{"formula": "Fe73.7Si16.6Al9.7 (Sendust, nominal composition from wt%)", "source": "measured", "saturation magnetisation [T]": 1.1}
{"formula": "Mn0.48Zn0.52Fe2O4 (soft ferrite, saturation induction)", "source": "measured", "saturation magnetisation [T]": 0.36}
{"formula": "Ni (138 K)", "source": "measured", "saturation magnetisation [T]": 0.63}
{"formula": "YCo5 (spontaneous magnetic polarisation Js, 298 K)", "source": "measured", "saturation magnetisation [T]": 1.1}
{"formula": "Ba2Zn2Fe12O22 (Y-phase hexagonal ferrite)", "source": "measured", "saturation magnetisation [T]": 0.28}
{"formula": "Fe16N2 (I4/mmm, film, α″, epitaxial, reactively sputtered on Ag-buffered Si)", "source": "measured", "saturation magnetisation [T]": 2.2}
{"formula": "Fe3O4 (Fd-3m, spinel, 300 K)", "source": "measured", "saturation magnetisation [T]": 0.6}
{"formula": "Ni (low-temperature saturation value)", "source": "measured", "saturation magnetisation [T]": 0.64}